By experiment, one obtains for Co(OH)2 (pink, precipitated, 298.15 K) a formation enthalpy of -129 kcal/mol. Measurements on W2N (298 K) yield a formation enthalpy of -17.2 kcal/mol. Measurements on BrCN (298 K) yield a formation enthalpy of 32.5 kcal/mol. By experiment, one obtains for Na3AlF6 (powder, cryolite, 298.15 K) a formation enthalpy of -792.76 kcal/mol. By experiment, one obtains for Na5P3O10 (II, 298 K) a formation enthalpy of -1059.1 kcal/mol. By experiment, one obtains for Nd2(SeO4)3(H2O)5 (298 K) a formation enthalpy of -1100.4 kcal/mol. Measurements on Cd (α, relative to γ-Cd, 298 K) yield a formation enthalpy of -0.14 kcal/mol. By experiment, one obtains for ZrO2 (amorphous, glass, 291 K) a formation enthalpy of -253 kcal/mol.